{"formula": "Cr (heat of sublimation, approximate)", "source": "measured", "cohesive energy [kcal/mol]": 88}
{"formula": "Ar (Fm-3m, fcc)", "source": "measured", "cohesive energy [kcal/mol]": 1.85}
{"formula": "Si (enthalpy of atomisation)", "source": "measured", "cohesive energy [kcal/mol]": 106}
{"formula": "CsI (298 K)", "source": "measured", "cohesive energy [kcal/mol]": 128.3}